composition, source, refractive index
"Tl2Cu(SeO4)2(H2O)6 (at 486 nm, monoclinic, greatest principal value)", lab-measured, 1.7
"ZnSe (transparent range, rounded)", lab-measured, 2.4
"NaCa3(UO2)(CO3)3(SO4)F(H2O)10 (at 589 nm, schroeckingerite, middle principal value)", lab-measured, 1.5
"Sb2S3 (at 589.3 nm, stibnite, higher of two directional values)", lab-measured, 5.2
"NaAlSi3O8 (at 589 nm, low albite, middle principal value)", lab-measured, 1.5
"FeAsO4(H2O)2 (at 589 nm, scorodite, greatest principal value)", lab-measured, 1.8
"SnO2 (at 589 nm, greatest principal value)", lab-measured, 2.1
Nb (at 124 nm), lab-measured, 1.2
"NH4H2PO4 (at 530 nm, in the basal plane, 293 K)", lab-measured, 1.5
"VO2 (film, at 1500 nm, monoclinic, semiconducting phase, CVD at 525 °C, 0.6 L/min O2, 298 K)", lab-measured, 2.8
"Al2O3 (sapphire, wavelength not stated; range 0.1-5 um)", lab-measured, 1.8
"Al2(OH)4SO4(H2O)3 (at 589 nm, middle principal value)", lab-measured, 1.5
RbI, lab-measured, 1.6
"BaSO4 (rhombic, anisotropic)", lab-measured, 1.6
Au (at 1000 nm), lab-measured, 0.22
"Sb2O3 (powder, pigment, average index)", lab-measured, 2.1